Experimental results

composition, source, formation enthalpy [kJ/mol]
ZrCl4 (298 K), experimental, -982
Mn3O4, experimental, -1380
BeSO4 (298 K), experimental, -1210
CuI (298 K), experimental, -69
"MgCO3(H2O)5 (P21/c, lansfordite, 298 K)", experimental, -2580
"LiAlSi4O10 (petalite, 298.15 K)", experimental, -4890
Ti2O3, experimental, -1520
BeSeO4(H2O)2 (298.15 K), experimental, -1510
CuZn (long-range disordered), experimental, -15
"SiC (F-43m, 3C, 300 K)", experimental, -67
Mo2S3 (298 K), experimental, -410
CdSe (hexagonal), experimental, -136
ZnI2 (298.15 K), experimental, -208
HgTe (298 K), experimental, -34
"YN (cubic, 298 K)", experimental, -299
"LaN (Fm-3m, rock-salt, 298 K)", experimental, -303